Reported measurements

compound & method & band gap [eV] \\
\hline
GaAs (band-to-band PL peak position, solar cell layer, photoluminescence, 77 K) & experiment & 1.5 \\
ZnSe (P63mc, wurtzite) & experiment & 2.9 \\
In2O3 (cubic, Mn2O3 type) & experiment & 3.1 \\
LiF (direct) & experiment & 14.2 \\
Si (Fd-3m, diamond, indirect, minimum near X, 300 K) & experiment & 1.1 \\
(TaSe4)2I (Peierls (CDW) gap 2Δ, below the Peierls transition, resistivity) & experiment & 0.3 \\
SiC (F-43m, β (3C, zincblende), excitonic energy gap, 4.2 K) & experiment & 2.4 \\
In0.70Ga0.30As0.66P0.34 (film, 300 K) & experiment & 1.0 \\
CuGaSe2 (I-42d, chalcopyrite) & experiment & 1.6 \\
SiC (F-43m, 3C, 2 K) & experiment & 2.4 \\
Dy2Sn3Se9 & experiment & 1.1 \\
CdAs2 (I4122, tetragonal) & experiment & 1.1 \\
ZnS (P63mc, wurtzite, direct, 4 K) & experiment & 3.9 \\
C60 (HOMO-LUMO transport gap, not corrected for instrumental broadening, photoemission and inverse photoemission) & experiment & 2.6 \\
Cu2ZnSn(S0.4Se0.6)4 (film, solar cell absorber layer, nominal composition) & experiment & 1.2 \\
Cs2Te & experiment & 3.3 \\